Reported measurements

composition & method & Debye temperature [K] \\
\hline
Co (fitted where Cv is about half the Dulong-Petit value, calorimetric) & experiment & 385 \\
B (from specific heat at half the Dulong-Petit value, calorimetric) & experiment & 1250 \\
PbTe (average over 20-260 K, calorimetric) & experiment & 130 \\
BN (cubic) & experiment & 1900 \\
C (diamond, approximate) & experiment & 1860 \\
Zn (extrapolated to 0 K, calorimetric, 0 K) & experiment & 302 \\
Be (P63/mmc, hcp) & experiment & 1440 \\
Mo0.274Re0.253Ru0.335Pd0.051Pt0.087 (P63/mmc, hcp, calorimetric) & experiment & 393 \\
Ba6Ge25 (type-IX clathrate) & experiment & 240 \\
Re (low-temperature limit, calorimetric, 0 K) & experiment & 430 \\
SnS (orthorhombic layer, three-dimensional Debye fit over narrow temperature range, calorimetric) & experiment & 300 \\
HgSe (F-43m, cubic) & experiment & 242 \\
Pt (from about half the Debye temperature up to it, calorimetric) & experiment & 225 \\
Fe & experiment & 440 \\
Cu40Zr60 (amorphous) & experiment & 180 \\
InN (300 K) & experiment & 674 \\
Ta (extrapolated to infinite temperature) & experiment & 247 \\
Zn (from low-temperature heat capacity, calorimetric) & experiment & 308 \\
Mg & experiment & 390 \\
Be (from heat capacity at T near half the Debye temperature, calorimetric) & experiment & 980 \\
Na8Si46 (Pm-3n, clathrate type-I, calorimetric) & experiment & 371 \\
Hg (rhombohedral, approximate) & experiment & 90 \\
Pb (mostly from very low temperature heat capacity, calorimetric) & experiment & 105 \\
Cs (Im-3m, bcc, 298 K) & experiment & 43 \\